By experiment, one obtains for KGaGe1.37Sn0.63S6 (tetragonal, calculated from X-ray cell) a density of 2.955 g/cm³.

Measurements on SrTiO3 (perovskite) yield a density of 5.13 g/cm³.

By experiment, one obtains for CaBr2(H2O)6 (hexagonal, 298 K) a density of 2.295 g/cm³.

By experiment, one obtains for LaCrO3 a density of 6.7 g/cm³.

By experiment, one obtains for Sr3(PO4)2 a density of 4.53 g/cm³.

By experiment, one obtains for MgTiO3 a density of 3.84 g/cm³.

By experiment, one obtains for WC (ceramic, sintered) a density of 15.8 g/cm³.

By experiment, one obtains for Al (wire, 298 K) a density of 2.7 g/cm³.

By experiment, one obtains for UO2.098 a density of 10.94 g/cm³.

Measurements on Mg3B7O13Cl (boracite (orthorhombic)) yield a density of 2.9 g/cm³.

Measurements on LiGaO2 yield a density of 4.187 g/cm³.

By experiment, one obtains for AuI (P42/n) a density of 8.25 g/cm³.

By experiment, one obtains for C0.83N0.17 (mainly sp2 bonded) a density of 2.1 g/cm³.

By experiment, one obtains for YBa3B9O18 (P63/m, calculated from X-ray cell) a density of 3.89 g/cm³.

By experiment, one obtains for SiC (carborundum) a density of 3.17 g/cm³.

Measurements on CdGeAs2 (chalcopyrite) yield a density of 5.613 g/cm³.